[measured] PbSc0.5Ta0.5O3 (B-site order degree S = 0.6): ferroelectric Curie temperature = 292 K
[measured] KTa0.66Nb0.34O3 (from Curie-Weiss law fit, 10 kHz): ferroelectric Curie temperature = 271 K
[measured] CoCr2O4 (cubic): ferroelectric Curie temperature = 26 K
[measured] SnTe (approximate; depends on hole concentration): ferroelectric Curie temperature = 98 K
[measured] KNbO3 (perovskite): ferroelectric Curie temperature = 712 K
[measured] Bi0.665Dy0.035Pb0.3Fe0.85Nb0.15O3 (R3c, ceramic, rhombohedrally distorted perovskite, slightly frequency-dependent, relaxor-like peak; tentative assignment): ferroelectric Curie temperature = 760 K
[measured] BaTiO3 (extrapolated onset): ferroelectric Curie temperature = 398.2 K
[measured] BaZr0.05Ti0.95O3 (ceramic, permittivity maximum at 1 kHz): ferroelectric Curie temperature = 353 K